Measured properties

composition	hole mobility (experimental) [cm²/(V s)]
C (Fd-3m, film, 2e+14 carriers per cm³, diamond, homoepitaxial, B-doped, 298 K)	1840
Sn (α (cubic), 300 K)	2400
SnS (Pnma, orthorhombic, in the basal plane)	90
Pb0.8Sn0.2Te (6e+19 carriers per cm³, p-type, 1.7e-3 at.% Ag, Hall, 77 K)	365
Mg2Ge (Fm-3m, antifluorite, 300 K)	110
GaN (film, 3.1e+17 carriers per cm³, p-type, uniformly Mg-doped, on silicon)	13
ZnSiAs2 (I-42d, 1e+19 carriers per cm³, p-type, 0.1% Ga doped, 298 K)	50
Ge (p-type, Ga-doped, 297 K Hall coefficient 950 cm3/C, Hall, 297 K)	2540
ZnTe (film, 2.9e+18 carriers per cm³, zincblende, p-type, polycrystalline, 3 at.% Cu, annealed at 250 C, Hall, 298 K)	1.7
AlSb (ZnS type)	420
SiC (P63mc, 4H, lightly doped, along c, 298 K)	115
CdGeP2 (I-42d, chalcopyrite, p-type, Bi-doped, 7e14 to 4e15 holes per cm3, Hall, 300 K)	25
Hg0.8Cd0.2Te (p-type, 77 K)	800
Si (film, 3.5e+16 carriers per cm³, Ga-doped p-type, LPE from In melt, cooled 1 C/min)	226
PbTe	930
Cd0.3Hg0.7Te (film, 2.5e+18 carriers per cm³, p-type, as-grown by MBE at 160 C, Hall, 300 K)	70
GaAs (intrinsic, typical value)	400
Ge (pure, intrinsic, 300 K)	1900
SnS (Pnma, film, 1.5e+16 carriers per cm³, orthorhombic)	15
ZnTe (purest material, drift, 300 K)	100
PbS (rock salt, 300 K)	500
Si0.92Ge0.08 (film, p-type, acceptors 0.46e19 cm-3, strained on Si, MBE, in-plane, drift, 300 K)	70
Hg0.71Cd0.29Te (film, 4.4e+15 carriers per cm³, p-type, As-doped, 500 C preanneal and 200 C Hg-saturated anneal, Hall, 77 K)	176
LaCuOSe (film, epitaxial, undoped, p-type, Hall)	8